{"formula": "SiO2 (amorphous, silica glass, for Ne, 723 to 1253 K)", "source": "experimental", "activation energy of diffusion [eV]": 0.49262}
{"formula": "SiO2 (amorphous, film, B2O3 vapor, O2 + N2, for B)", "source": "experimental", "activation energy of diffusion [eV]": 2.38}
{"formula": "Fe (Im-3m, α, bcc, interstitial impurity, for N)", "source": "experimental", "activation energy of diffusion [eV]": 0.8}
{"formula": "C (monolayer, graphene, effective value, radiation-enhanced by 300 kV electron beam, for Au, in the basal plane)", "source": "experimental", "activation energy of diffusion [eV]": 2.5}
{"formula": "Zr0.81Y0.19O1.9 (Fm-3m, fluorite, tracer diffusion, for O)", "source": "experimental", "activation energy of diffusion [eV]": 1}
{"formula": "InAs (for Zn)", "source": "experimental", "activation energy of diffusion [eV]": 1.2}
{"formula": "Si (intrinsic, from gallium-rich epitaxial layer, for Ga)", "source": "experimental", "activation energy of diffusion [eV]": 3.39}
{"formula": "FeO (Fm-3m, NaCl type, for O)", "source": "experimental", "activation energy of diffusion [eV]": 3.9}
{"formula": "YBa2Cu3O6.4 (powder, water vapor uptake at 2.3 kPa, OH- diffusion assumed, accompanied by structural change, for OH, 404 to 446 K)", "source": "experimental", "activation energy of diffusion [eV]": 0.51}
{"formula": "Si (above 1050 C, for Si)", "source": "experimental", "activation energy of diffusion [eV]": 5.02}
{"formula": "TiSi2 (for As, 948 to 1173 K)", "source": "experimental", "activation energy of diffusion [eV]": 0.95}
{"formula": "Ti3Al (α2, Ti-(25-35) at.% Al, for Al)", "source": "experimental", "activation energy of diffusion [eV]": 4.08}